Measured properties

composition, source, unit cell
"HfBe5 (P6/mmm, D2d)", measured, "a = 4.519 Å, c = 3.465 Å"
K(UO2)(CrO4)(OH)(H2O)1.5, measured, "a = 13.292 Å, b = 9.477 Å, c = 13.137 Å"
O2AsF6 (cubic), measured, a = 8 Å
"AsNCr3 (I4/mcm, tetragonal antiperovskite)", measured, "a = 5.36 Å, c = 8.066 Å"